Reported measurements

As measured, CaF2 (cubic) is found to have an elastic constant C44 of 33.7 GPa.